formula	standard entropy (measured) [J/(mol K)]
AgTl3Te2 (298 K)	342.1
NbO (298 K)	50.208
CuI (298 K)	97
Bi (298 K)	56.53
K2Cr2O7 (α, 298 K)	291.2
Tb (α, 298 K)	73.2
CaB4O7 (298 K)	134.7
Na3PO4 (tetragonal, 298 K)	173.8
SiO2 (298 K)	41.5
K2SO4 (298.15 K)	175.56
Be (298 K)	9.55
HgO (red, orthorhombic, 298.15 K)	72
Zn (298.15 K)	41.21
MgO (Fm-3m, periclase, 298 K)	26.94
Ni5P2 (298 K)	185
CrI3 (P3121, 298.15 K)	199.6
C (diamond, 298 K)	2.4
Th (α, 298 K)	53.39
Mg(OH)2 (crystalline, 298 K)	63.15
MnSb (hexagonal, 298 K)	92.5
MgSiO3 (akimotoite, 298 K)	54.013
CuO (monoclinic)	43
NbB2 (hexagonal, 298 K)	37.4
WOCl4 (tetragonal, 298 K)	172.8